Mn4Y14S25 was studied experimentally, and its unit cell equals a = 12.62 Å, b = 78.9 Å, c = 3.78 Å.
As measured, MnO2 (δ (vernadite), hexagonal cell) is found to have a unit cell of a = 2.86 Å, c = 4.7 Å.
K2Nb(O2)F5(H2O) (monoclinic) was studied experimentally, and its unit cell equals a = 8.84 Å, b = 8.821 Å, c = 26.97 Å.
Se(SeCN)2 (orthorhombic) was studied experimentally, and its unit cell equals a = 10.07 Å, b = 13.35 Å, c = 4.48 Å.
As measured, CeVO4 (I41/a, scheelite, high-pressure form) is found to have a unit cell of a = 5.165 Å, c = 11.848 Å.
As measured, UCo (UCo type, bcc) is found to have a unit cell of a = 6.355 Å.
As measured, Ba3W2O9 (R-3c, powder, Cs3Tl2Cl9 type) is found to have a unit cell of a = 10.14 Å, c = 13.973 Å.
Gd2Cl3 (Gd2Cl3 type) was studied experimentally, and its unit cell equals a = 15.237 Å, b = 3.896 Å, c = 10.179 Å.
As measured, Ca3Al4MgO10 (orthorhombic) is found to have a unit cell of a = 16.77 Å, b = 10.72 Å, c = 5.13 Å.
As measured, LaCrO3 (rhombohedral, hexagonal axes, 550 to 1300 K) is found to have a unit cell of a = 5.51 Å, c = 13.34 Å.
Bi2Sr2CuO6 (Bi2201, orthorhombic) was studied experimentally, and its unit cell equals a = 5.371 Å, b = 5.372 Å, c = 24.59 Å.
FeBr2 (P-3m1, CdI2 type) was studied experimentally, and its unit cell equals a = 3.75 Å.
CuFe2S3 (cubanite) was studied experimentally, and its unit cell equals a = 6.43 Å, b = 11.04 Å, c = 6.19 Å.
Au5Zn8 (gamma-brass type) was studied experimentally, and its unit cell equals a = 9.268 Å.
As measured, YCo12B6 (R-3m, SrNi12B6 type, 298 K) is found to have a unit cell of a = 9.437 Å.
As measured, Rh0.692Mo0.308 (P63/mmc, hcp, annealed at 1700 C) is found to have a unit cell of a = 2.733 Å, c = 4.364 Å.
Co(OH)2 (P-3m1, β, C6 type) was studied experimentally, and its unit cell equals a = 3.195 Å, c = 4.66 Å.
SbSeI (SbSI type) was studied experimentally, and its unit cell equals a = 8.65 Å, b = 4.12 Å, c = 10.38 Å.
As measured, BaNiNd2O5 is found to have a unit cell of a = 3.829 Å, b = 5.932 Å, c = 11.649 Å.
As measured, RhSbTe (pyrite type, 298 K) is found to have a unit cell of a = 6.392 Å.
As measured, V2GeC (211 MAX phase) is found to have a unit cell of a = 3 Å, c = 12.25 Å.
TiAl (P4/mmm, γ, face-centred tetragonal cell, 4 atoms) was studied experimentally, and its unit cell equals a = 3.997 Å, c = 4.081 Å.
As measured, Gd3(BO3)2F3 (powder, synthesised at 3 GPa) is found to have a unit cell of a = 12.484 Å, b = 6.214 Å, c = 8.347 Å.
As measured, Sm2O3 (B-type) is found to have a unit cell of a = 14.18 Å, b = 3.636 Å, c = 8.824 Å.